Reported measurements

- Te (beta-Po type, to bcc structure): transition pressure (measured) 27 GPa
- Bi (I, to Bi II): transition pressure (measured) 2.5 GPa
- FeSe (tetragonal, to hexagonal NiAs-type, onset): transition pressure (measured) 9 GPa
- MnO2 (P42/mnm, rutile, to CaF2 type, coordination 6 to 8): transition pressure (measured) 25 GPa